Task: give the experimental result for Y3Ga5O12 (Ia-3d, garnet).
Answer: melting point 1790 °C

Q: What melting point has been measured for Ca(NO3)2(H2O)4?
A: 42.1 °C.

Q: What melting point has been measured for KPbBP2O8 (tetragonal, congruent)?
A: 865 °C.

Task: give the experimental result for SnSbBiS4 (hexagonal, incongruent).
Answer: melting point 627 °C

Q: What melting point has been measured for SF4?
A: -121 °C.

Task: give the experimental result for NaAlSiO4 (congruent).
Answer: melting point 1526 °C

Q: What melting point has been measured for FeS (pyrrhotite)?
A: 1190 °C.

Task: give the experimental result for CsBO2 (cubic).
Answer: melting point 732 °C

Q: What melting point has been measured for CsNO3 (hexagonal, melt decomposes)?
A: 414 °C.

Q: What melting point has been measured for B10H14 (monoclinic)?
A: 99.5 °C.

Task: give the experimental result for GeO2 (quartz).
Answer: melting point 1116 °C

Q: What melting point has been measured for Cr(NO3)3(H2O)9?
A: 66.3 °C.

Task: give the experimental result for Mg3Tb (BiF3 type, incongruent, peritectic formation temperature).
Answer: melting point 605 °C

Q: What melting point has been measured for Ta (Im-3m, bcc)?
A: 3010 °C.

Q: What melting point has been measured for P4S7?
A: 312 °C.

Task: give the experimental result for LaFeO3 (approximate).
Answer: melting point 1920 °C